Experimental results

[measured] Ti (hexagonal, 623 K): elastic constant C12 = 97.3 GPa
[measured] Cs (78 K): elastic constant C12 = 2.06 GPa